compound, source, unit cell
"CaO (Fm-3m, NaCl type, regression of lattice parameter data, value at 0 C, 273 K)", experimental, a = 4.81 Å
"YSe (Fm-3m, NaCl type, 298 K)", experimental, a = 5.71 Å
WC (hexagonal), experimental, "a = 2.92 Å, c = 2.85 Å"
"Fe4N (ε, hexagonal, subcell of complex superstructure)", experimental, "a = 2.66 Å, c = 4.34 Å"
"CO (P63/mmc, β, hcp, 65 K)", experimental, a = 4.11 Å
Cr3C2 (orthorhombic), experimental, "a = 2.83 Å, b = 5.53 Å"
ThN (fcc), experimental, a = 5.16 Å
"Ca7Si16O38(OH)2 (K-phase, triclinic cell, gamma 120 deg)", experimental, "a = 9.7 Å, b = 9.7 Å, c = 12.25 Å"
TeI4 (orthorhombic), experimental, "b = 16.73 Å, c = 14.48 Å"
Nb2GeC (P63/mmc), experimental, "a = 3.24 Å, c = 12.82 Å"
Ba(UO2)(SeO3)2 (P21/c setting), experimental, "a = 7.31 Å, b = 8.12 Å, c = 13.65 Å"
"CuAl2 (θ′ (tetragonal transition phase), metastable precipitate in aged Al-4Cu alloy, nominal composition)", experimental, "a = 4.04 Å, c = 5.8 Å"
"HfBr4 (Pa-3, cubic)", experimental, a = 10.91 Å
Al2Si4O10(OH)2 (pyrophyllite), experimental, "a = 5.15 Å, b = 8.92 Å, c = 18.59 Å"
"Ni0.7Zn0.3Fe2O4 (Fd-3m, spinel)", experimental, a = 8.37 Å
"Na6Pb4(BeF4)6F2 (P63/m, apatite)", experimental, c = 7 Å
Ti(AlBr4)2 (orthorhombic), experimental, "a = 6.27 Å, b = 12.8 Å, c = 8.68 Å"
NaAl(SO4)2(H2O)6 (tamarugite), experimental, "a = 7.35 Å, b = 25.23 Å, c = 6.1 Å"
BeF2 (cubic high-temperature form), experimental, a = 6.79 Å
BaCdCrF7 (BaMnGaF7 type), experimental, "a = 13.91 Å, b = 5.36 Å, c = 14.98 Å"
"HgHo (Pm-3m, CsCl type, 298 K)", experimental, a = 3.66 Å
"LaH2 (fcc, approximate value)", experimental, a = 5.66 Å
"CoU2O6 (P321, hexagonal)", experimental, "a = 9.1 Å, c = 4.99 Å"
Cu2Cd (hexagonal), experimental, a = 4.96 Å
"Nb0.71N0.29 (β, hexagonal)", experimental, "a = 3.06 Å, c = 4.96 Å"
H1.7MoO3, experimental, "a = 3.77 Å, b = 13.97 Å, c = 4.05 Å"
"CuIn0.6Ga0.4Se2 (I-42d, film, chalcopyrite, sputtered, undoped (0% Na))", experimental, "a = 5.71 Å, c = 11.38 Å"
"Cu12Sb4S13 (I-43m, tetrahedrite, 298 K)", experimental, a = 10.33 Å
"Nb2O5 (H, α-monoclinic)", experimental, b = 3.82 Å
"TlI (Pm-3m, CsCl type, 298 K)", experimental, a = 4.2 Å
"PrCo2B2 (I4/mmm, 298 K)", experimental, c = 9.95 Å
LaB6 (1573 K), experimental, a = 4.2 Å